- NbC (Fm-3m, rock salt): density (experimental) 7820 kg/m³
- Fe (cubic m3m): density (experimental) 7870 kg/m³
- PbMoO4 (tetragonal): density (experimental) 6950 kg/m³
- Nb (1400 K): density (experimental) 8340 kg/m³
- RuO2 (tetragonal, 298 K): density (experimental) 6970 kg/m³
- Co(NO3)2(H2O)6 (298 K): density (experimental) 1870 kg/m³
- Ni (>99% pure): density (experimental) 8900 kg/m³
- TiC: density (experimental) 4938 kg/m³
- Mn5Si4O10(OH)6 (P212121, bementite): density (experimental) 2980 kg/m³
- Al2O3 (filament): density (experimental) 4000 kg/m³
- CaCO3 (biological mineral): density (experimental) 2700 kg/m³
- Ni5O10H9 (4Ni(OH)2·NiOOH, hexagonal): density (experimental) 2950 kg/m³
- Si3N4 (amorphous, film, PECVD film, 102 nm thick): density (experimental) 2800 kg/m³
- As2O3 (monoclinic (claudetite II)): density (experimental) 4020 kg/m³
- B2O3 (amorphous): density (experimental) 1850 kg/m³
- Ca(NO3)2(H2O)4: density (experimental) 1858 kg/m³
- Se (γ, hexagonal): density (experimental) 4808 kg/m³
- Co (ε): density (experimental) 8800 kg/m³
- Bi4(SiO4)3 (I-43d, eulytite): density (experimental) 6750 kg/m³
- UO2 (ceramic, bulk ceramic sample): density (experimental) 10860 kg/m³
- TiO2 (tetragonal 4/mmm): density (experimental) 4250 kg/m³
- W (800 K): density (experimental) 19130 kg/m³
- Be (polycrystal, 100 K): density (experimental) 1862 kg/m³
- Ir (290 K): density (experimental) 22420 kg/m³
- Nb3Sn: density (experimental) 8950 kg/m³
- Pt (293 K): density (experimental) 21420 kg/m³
- Fe2O3 (hematite (α)): density (experimental) 5271 kg/m³
- Pb (250 K): density (experimental) 11420 kg/m³
- TeO2 (tetragonal 422): density (experimental) 5990 kg/m³
- Mn2.8Ga (tetragonal, from X-ray cell, 300 K): density (experimental) 6841 kg/m³
- Ar (solid, 80 K): density (experimental) 1636 kg/m³
- UN: density (experimental) 14420 kg/m³